Laboratory data

composition & method & hyperfine field [kOe] \\
\hline
Fe2O3 (powder, maghemite, octahedral B site, 60 kOe applied field subtracted, for Fe, 4.2 K) & experiment & 530 \\
EuGe2 (for Eu, 4.2 K) & experiment & 256 \\
Fe3Al (site A, for Fe, 0 K) & experiment & 234 \\
Fe3C (cementite, for Fe) & experiment & 210 \\
Eu3Fe5O12 (garnet, Eu3+, higher-field of two inequivalent sites, value at 0 K, for Eu, 0 K) & experiment & 630 \\
Na3Fe5O9 (Fe(1) tetrahedral site, extrapolated to 0 K, for Fe, 0 K) & experiment & 485 \\
DyFe2H4.5 (Fd-3m, cubic C15, higher-field Dy site, about 1:1 population, for Dy, 4.2 K) & experiment & 5680 \\
Fe (bcc, implanted dilute 129mXe impurity, high-field substitutional site, for Xe) & experiment & 1480 \\